Values from experiment

| formula | unit cell, experimental |
|---|---|
| NiCrO3 (R-3c, corundum, 298 K) | a = 4.925 Å, c = 13.504 Å |
| PuAl3 (P63/mmc, PuAl3 type, hexagonal) | a = 6.1 Å, c = 14.47 Å |
| BaO2 (I4/mmm, C11) | a = 3.79 Å |
| Ca5(PO4)3F (P63/m, apatite) | a = 9.37 Å, c = 6.883 Å |